Values from experiment

In the laboratory, Ag (pure bulk) shows a work function of 4.3 eV.
In the laboratory, PuC (Richardson value, A = 404 A/cm2K2) shows a work function of 3.4 eV.
In the laboratory, Si ((100) face, p-type, not well substantiated) shows a work function of 4.9 eV.
In the laboratory, W (Richardson plot value, not corrected for temperature dependence, 1400 to 2400 K) shows a work function of 4.5 eV.
According to lab measurements, Bi has a work function of 4.3 eV.
In the laboratory, Fe shows a work function of 4.5 eV.
According to lab measurements, CuInSe2 (I-42d, chalcopyrite) has a work function of 5.2 eV.
In the laboratory, Mo (Im-3m, bcc) shows a work function of 4.2 eV.
In the laboratory, Mo ((112) face) shows a work function of 4.5 eV.
In the laboratory, Pd (approximate mid-value of reported values) shows a work function of 5.1 eV.
In the laboratory, W (Richardson fit, A = 60.2 A/cm2/K2) shows a work function of 4.5 eV.
In the laboratory, W (polycrystal, effective Richardson work function) shows a work function of 4.5 eV.
According to lab measurements, Ta ((110) face) has a work function of 4.7 eV.
According to lab measurements, Au ((110) face, recommended literature value) has a work function of 5.2 eV.
In the laboratory, Ag0.14Pd0.86 (film, equilibrated at 300 C, surface probably Ag-enriched) shows a work function of 4.5 eV.
In the laboratory, Rh (polycrystal, Richardson plot value, fitted with A) shows a work function of 4.8 eV.
According to lab measurements, Re (hot wire) has a work function of 5.2 eV.
According to lab measurements, RuO2 has a work function of 5.8 eV.
According to lab measurements, Tb has a work function of 3.1 eV.
According to lab measurements, Mg (mean of several measurements) has a work function of 3.5 eV.
According to lab measurements, MoS2 (isolated thin layered sample) has a work function of 3.9 eV.
According to lab measurements, CuSbS2 (surface cleaned in vacuo, thermally treated) has a work function of 4.7 eV.
According to lab measurements, C (film, graphene, quasi-free-standing trilayer on SiC, hydrogen-intercalated) has a work function of 4.6 eV.
In the laboratory, FeO (NaCl type) shows a work function of 3.9 eV.
According to lab measurements, SrO (bulk) has a work function of 2.3 eV.
According to lab measurements, Th (Richardson work function, not temperature-corrected) has a work function of 3.4 eV.
In the laboratory, Mo shows a work function of 4.4 eV.
In the laboratory, W ((310) face) shows a work function of 4.2 eV.
In the laboratory, Bi (293 K) shows a work function of 4.5 eV.
According to lab measurements, Cu has a work function of 4.6 eV.
According to lab measurements, Nb ((111) face, bcc) has a work function of 4.4 eV.
In the laboratory, Cu (polycrystal, preferred literature value) shows a work function of 4.5 eV.